Values from experiment

composition, source, unit cell
"Cr3Si (Pm-3n, A15)", experimental, a = 4.556 Å
"Hg2I2 (calomel type, face-centred tetragonal cell)", experimental, "a = 6.95 Å, c = 11.57 Å"